Reported measurements

Ti (298 K) by measurement -> heat capacity 25 J/(mol K)